E_g(NbO2) = 0.88 eV. CuNbO3 (monoclinic) possesses an energy gap of approximately 2.0 eV. Os2Nb is a metal, with no energy gap. Nb2Be17 has no energy gap: it is a metal.